Experimental results

formula & method & work function [eV] \\
\hline
WN & experiment & 5 \\